Measured properties

MgSiO3 (majorite, 298 K) | lab-measured | shear modulus 90 GPa
Al | lab-measured | shear modulus 27.1 GPa
Te (hexagonal) | lab-measured | shear modulus 14.4 GPa
Ti2AlN (211 MAX phase) | lab-measured | shear modulus 120 GPa
Zn (polycrystal, rolled) | lab-measured | shear modulus 32 GPa
Mg | lab-measured | shear modulus 16.1 GPa
Mg (P63/mmc, hcp) | lab-measured | shear modulus 16.5 GPa
Al | lab-measured | shear modulus 25.2 GPa
SmS (Fm-3m, NaCl type, along [100]) | lab-measured | shear modulus 26.9 GPa
Mg (maximum over crystal directions) | lab-measured | shear modulus 17.9 GPa
Au | lab-measured | shear modulus 26.7 GPa
SiO2 (quartz) | lab-measured | shear modulus 44.7 GPa
Fe (polycrystal, soft, 293 K) | lab-measured | shear modulus 81.4 GPa
CaO (1200 K) | lab-measured | shear modulus 67.56 GPa
Ni (polycrystal) | lab-measured | shear modulus 83.4 GPa
Mg (polycrystal, hexagonal) | lab-measured | shear modulus 17.6 GPa
SiO2 (amorphous, fused silica) | lab-measured | shear modulus 32.4 GPa
Al (approximate) | lab-measured | shear modulus 25 GPa
B4C | lab-measured | shear modulus 200 GPa
K (Im-3m, bcc) | lab-measured | shear modulus 1.3 GPa
Au (Fm-3m, fcc) | lab-measured | shear modulus 26 GPa
SiC (ceramic, 99.99% pure) | lab-measured | shear modulus 181 GPa
Zn (polycrystal, rolled) | lab-measured | shear modulus 31.4 GPa
TiO2 (ceramic, tetragonal, polycrystal average computed from measured single-crystal data, 293 K) | lab-measured | shear modulus 113 GPa